Values from experiment

composition & method & reflectance [%] \\
\hline
Au (at 1000 nm, native gold, mean of measurements, polished) & experiment & 90.4 \\
PbSO4 (anglesite, visible light) & experiment & 9.5 \\